Reported measurements

formula, source, activation energy of diffusion [kcal/mol]
Cr0.218Ni0.782 (for Cr), lab-measured, 58
"Al0.238Ni0.762 (polycrystal, for Ni, 1173 to 1573 K)", lab-measured, 73.16
Nb (for Ta), lab-measured, 99.3
"Cd (for Cd, along c, 403 to 553 K)", lab-measured, 18.2
"Au0.51Zn0.49 (β′ (ordered), for Au, 701 to 923 K)", lab-measured, 31.9
"Fe0.4Pd0.6 (polycrystal, for Fe, 1373 to 1523 K)", lab-measured, 61.8
"Fe (Im-3m, bcc (α), for C)", lab-measured, 20.1
"Cr (chemical diffusion, 1 atm N2, 0% Ti, for N, 1273 to 1673 K)", lab-measured, 28.5